Some typical values of the band gap are 1.42 eV for Pb2GeSe4 and 3.6 eV for Li4CdGe2S7.